Measured properties

- DyFeO3 (Fe sublattice ordering): Néel temperature (measured) 647 K
- CePt2Sn2 (polycrystal, monoclinically distorted polycrystal; tetragonal single crystals do not order): Néel temperature (measured) 0.85 K
- FeOCl: Néel temperature (measured) 89 K
- RbCoBr3 (P63/mmc): Néel temperature (measured) 36 K
- Ni3V2O8 (Cmce, onset of high-temperature incommensurate magnetic order; further transitions below): Néel temperature (measured) 9.1 K
- GdBa2Cu3O6.1 (powder, Gd ordering): Néel temperature (measured) 2.3 K
- FeO (fcc Fe lattice): Néel temperature (measured) 198 K
- CaFeO3 (perovskite, onset of helical (screw) order): Néel temperature (measured) 115 K
- GdCu: Néel temperature (measured) 140 K
- CeRu2Al10 (Cmcm, YbFe2Al10 type, approximate): Néel temperature (measured) 28 K
- ErVO4 (I41/amd, zircon): Néel temperature (measured) 0.4 K
- NiSO4(H2O)7: Néel temperature (measured) 2 K
- EuCo2P2 (Eu sublattice): Néel temperature (measured) 66 K
- DyFeO3 (orthorhombic, rare-earth sublattice ordering only, hydrothermal sample): Néel temperature (measured) 4.5 K
- CdFe2O4 (spinel): Néel temperature (measured) 13 K
- Lu0.5Sc0.5FeO3 (hexagonal, approximate; onset of net moment from canted antiferromagnetism, 2000 Oe): Néel temperature (measured) 168 K